Measured properties

TaCl3 (298 K) | measured | formation enthalpy -553.12 kJ/mol
K2SO3 (298.15 K) | measured | formation enthalpy -1126.8 kJ/mol
PbO (red form) | measured | formation enthalpy -219.2 kJ/mol
BN (F-43m, cubic (c-BN), 298 K) | measured | formation enthalpy -266.8 kJ/mol
W5Si3 | measured | formation enthalpy -170 kJ/mol
H2SeO4 (orthorhombic) | measured | formation enthalpy -533 kJ/mol
GdCl3 (298 K) | measured | formation enthalpy -1004 kJ/mol
Ca(NO3)2(H2O)4 (monoclinic) | measured | formation enthalpy -2131 kJ/mol
EuF3 | measured | formation enthalpy -1612 kJ/mol
SnO (298 K) | measured | formation enthalpy -280.3 kJ/mol
FeTiO3 (trigonal, 298 K) | measured | formation enthalpy -1237.6 kJ/mol
FeS2 (298 K) | measured | formation enthalpy -162.3 kJ/mol
PbO (yellow orthorhombic) | measured | formation enthalpy -217.5 kJ/mol
InSb (F-43m, zincblende, 300 K) | measured | formation enthalpy -30.5 kJ/mol
BeF2 (298 K) | measured | formation enthalpy -1014 kJ/mol
SrBr2 (298 K) | measured | formation enthalpy -715.9 kJ/mol